Values from experiment

formula & method & second-harmonic coefficient [pm/V] \\
\hline
ZnTe (at 1058 nm, cubic, class -43m, d14) & experiment & 83.2 \\